In the laboratory, Ni (fcc) shows a Debye temperature of 450 K. According to lab measurements, Fe3O4 (effective value for Fe on tetrahedral A site only, from recoil-free fraction, for Fe, 300 to 800 K) has a Debye temperature of 334 K. In the laboratory, Co (from specific heat near T = half the Debye temperature, calorimetric) shows a Debye temperature of 440 K. According to lab measurements, Yb2O3 (Ia-3, polycrystal, Mn2O3 type, elastic, 298 K) has a Debye temperature of 384.9 K. In the laboratory, Pb (limit at 0 K, elastic) shows a Debye temperature of 105.3 K. According to lab measurements, Ti (P63/mmc, hcp) has a Debye temperature of 430 K. In the laboratory, Th (Debye fit near T = 0.3 theta, calorimetric) shows a Debye temperature of 163 K. In the laboratory, FeS2 (from elastic constants at ordinary temperatures, elastic) shows a Debye temperature of 696 K. In the laboratory, NaI (measured at about half the Debye temperature) shows a Debye temperature of 164 K. According to lab measurements, NiSe2 (from liquid-helium-range heat capacity, calorimetric) has a Debye temperature of 297 K. According to lab measurements, NaCl (calculated from elastic data, elastic) has a Debye temperature of 320 K. In the laboratory, Ta shows a Debye temperature of 255 K. In the laboratory, Ti45Zr38Ni17 (icosahedral quasicrystal (Bergman-type), calorimetric) shows a Debye temperature of 411 K. In the laboratory, Ag (elastic, 0 K) shows a Debye temperature of 227 K. According to lab measurements, Li (calorimetric) has a Debye temperature of 385 K. According to lab measurements, CuInSe2 has a Debye temperature of 222 K. In the laboratory, Nd0.1Co4Sb12 (skutterudite, nominal composition, measured void occupancy 3.2%, calorimetric) shows a Debye temperature of 294 K. In the laboratory, Ag (298 K) shows a Debye temperature of 221 K. According to lab measurements, K (from data between half the Debye temperature and the Debye temperature, calorimetric) has a Debye temperature of 100 K. According to lab measurements, NaBr (Fm-3m, rock salt, Hill average of room-temperature elastic constants, elastic, 298 K) has a Debye temperature of 213.4 K. In the laboratory, ZrNi2Al (Heusler) shows a Debye temperature of 276 K. In the laboratory, Nb2AlC (211 MAX phase, calorimetric) shows a Debye temperature of 540 K. In the laboratory, H2 (solid, ortho-hydrogen, limit T to 0 K, calorimetric) shows a Debye temperature of 114 K. In the laboratory, Mg (elastic) shows a Debye temperature of 387 K.